{"formula": "SnS2 (P-3m1, at 2100 nm, CdI2 type, in the basal plane, 300 K)", "source": "experimental", "refractive index": 2.72}
{"formula": "KCl (Fm-3m, at 1768 nm, rock-salt, 288 K)", "source": "experimental", "refractive index": 1.4759}
{"formula": "SrO (at 580 nm)", "source": "experimental", "refractive index": 1.88}
{"formula": "MgO (ceramic, sintered infrared optical material)", "source": "experimental", "refractive index": 1.66}
{"formula": "SrB8O11(OH)4 (P21, at 589 nm, strontioborite, greatest principal value)", "source": "experimental", "refractive index": 1.579}
{"formula": "CaMgB6O11(H2O)11 (C2/c, at 589 nm, inderborite, least principal value)", "source": "experimental", "refractive index": 1.482}
{"formula": "TaSi2 (P6222, at 400 nm, C40, in the basal plane)", "source": "experimental", "refractive index": 2.49}
{"formula": "Ta (at 590 nm)", "source": "experimental", "refractive index": 2.1}
{"formula": "BaSO4 (Pnma, at 589 nm, barite, middle principal value, 298 K)", "source": "experimental", "refractive index": 1.638}
{"formula": "ThO2 (at 589 nm, thorianite, cubic)", "source": "experimental", "refractive index": 2.2}
{"formula": "Cr2O3 (film, at 632.8 nm, MOCVD single layer, 95.3% dense)", "source": "experimental", "refractive index": 2.45}
{"formula": "Mn0.76Al1.23Fe0.02SiO5 (at 589 nm, kanonaite, greatest principal value)", "source": "experimental", "refractive index": 1.823}
{"formula": "(NH4)2NaFe(CN)6 (at 589 nm, greatest principal value)", "source": "experimental", "refractive index": 1.598}
{"formula": "Cr (at 124 nm)", "source": "experimental", "refractive index": 0.98}
{"formula": "InSb (F-43m, at 10060 nm, zincblende)", "source": "experimental", "refractive index": 3.95}
{"formula": "CaCO3(H2O)6 (at 589 nm, ikaite, approximate, greatest principal value)", "source": "experimental", "refractive index": 1.545}